Measured properties

compound & method & resistivity [μΩ cm] \\
\hline
Pt0.826Rh0.174 (nominal 10 wt% Rh) & experiment & 18.9 \\
Ag (soft, 288 K) & experiment & 1.58 \\
Zn (293 K) & experiment & 6.29 \\
Cu (hard-drawn, 293 K) & experiment & 1.78 \\
Ni (300 K) & experiment & 7.3 \\
Ti (bulk metal, 273 K) & experiment & 42 \\
Pt0.899Ir0.101 & experiment & 23.9 \\
Fe40Ni38Mo4B18 (amorphous) & experiment & 150 \\
W (2273 K) & experiment & 65 \\
Pt0.892Rh0.108 (293 K) & experiment & 17.5 \\
W (electrical conductivity, 100 K) & experiment & 1.02 \\
W (1300 K) & experiment & 33.66 \\
Nb (bcc, 293 K) & experiment & 15.6 \\
Cu0.0304Au0.9696 (273 K) & experiment & 3.4 \\
Pd (electrical conductivity, 373 K) & experiment & 14 \\
Al (conductivity, 298 K) & experiment & 2.74 \\
Ni0.96Co0.04 (298 K) & experiment & 10 \\
Ir (293 K) & experiment & 4.6 \\
Ba & experiment & 33.3 \\
Pb & experiment & 20.64 \\
Mn (α, 293 K) & experiment & 160 \\
Pt (293 K) & experiment & 10.6 \\
W (bulk metal, 293 K) & experiment & 5.6 \\
Cu0.381Ni0.619 (alloy, composition converted from wt%, 100 K) & experiment & 36.77 \\
K0.3MoO3 (conductivity, along [20-1], 298 K) & experiment & 100000 \\
Bi (trigonal, along c, 273 K) & experiment & 143 \\
Bi (along c, 273 K) & experiment & 127 \\
C6Li (stage 1, along c, 300 K) & experiment & 55.6 \\
Pb (373 K) & experiment & 27.8 \\
Rh (273 K) & experiment & 4.55 \\
Mo (2798 K) & experiment & 78.2 \\
Rh (fcc, conductivity, 273 K) & experiment & 4.76 \\